{"formula": "Ba2Mo6Te6 (P63/m)", "source": "experimental", "unit cell": "a = 9.41 Å, c = 4.57 Å"}
{"formula": "K2MgCa2(SO4)4(H2O)2 (polyhalite)", "source": "experimental", "unit cell": "a = 11.69 Å, b = 16.33 Å, c = 7.6 Å"}
{"formula": "SrTb2Se4 (CaFe2O4 type)", "source": "experimental", "unit cell": "a = 12.5 Å, b = 14.97 Å, c = 4.17 Å"}
{"formula": "Cu2CdGeTe4 (tetragonal)", "source": "experimental", "unit cell": "a = 6.14 Å"}
{"formula": "Pr (α, hexagonal)", "source": "experimental", "unit cell": "a = 3.67 Å, c = 11.828 Å"}
{"formula": "V2C (hcp)", "source": "experimental", "unit cell": "a = 2.9 Å"}
{"formula": "Ni0.58Fe2.42O4", "source": "experimental", "unit cell": "a = 8.362 Å"}
{"formula": "Th2U2(PO4)4P2O7 (powder)", "source": "experimental", "unit cell": "a = 12.772 Å, b = 10.366 Å, c = 7.016 Å"}
{"formula": "Ca3Co4O9 (misfit layered structure, b1 of first subsystem)", "source": "experimental", "unit cell": "b = 4.569 Å"}
{"formula": "NiCl2", "source": "experimental", "unit cell": "a = 3.47 Å"}
{"formula": "HfC0.97 (299 K)", "source": "experimental", "unit cell": "a = 4.639 Å"}
{"formula": "Na0.95Li0.15(Ni0.15Mn0.55Co0.1)O2 (R-3m, NaFeO2 type, electrochemically Na-exchanged)", "source": "experimental", "unit cell": "a = 2.954 Å, c = 16.119 Å"}
{"formula": "Na2O (Fm-3m, antifluorite)", "source": "experimental", "unit cell": "a = 5.555 Å"}
{"formula": "MoO3 (layered MoO3 structure, 298 K)", "source": "experimental", "unit cell": "b = 13.94 Å"}
{"formula": "Na3FeP8O23 (P4132)", "source": "experimental", "unit cell": "a = 11.915 Å"}
{"formula": "SrSO4 (oP24)", "source": "experimental", "unit cell": "a = 8.36 Å"}